Measured properties

According to lab measurements, Nb (for Fe) has an activation energy of diffusion of 3.3694 eV.
According to lab measurements, Si (for B, 1173 to 1473 K) has an activation energy of diffusion of 3.6 eV.
In the laboratory, Si (interstitial Au, for Au) shows an activation energy of diffusion of 0.39 eV.
In the laboratory, Nb (impurity diffusion, for O) shows an activation energy of diffusion of 1.2 eV.
In the laboratory, CeIn3 (Pm-3m, Cu3Au type, jump-frequency activation enthalpy, Cd tracer on In sublattice, In-rich phase boundary, for Cd) shows an activation energy of diffusion of 0.91 eV.
In the laboratory, Sn (I41/amd, β (body-centered tetragonal), for Sn, in the basal plane) shows an activation energy of diffusion of 1.089 eV.
In the laboratory, Ti (Im-3m, bcc, for H) shows an activation energy of diffusion of 0.29 eV.
In the laboratory, Pb (for In, 437 to 493 K) shows an activation energy of diffusion of 1.16 eV.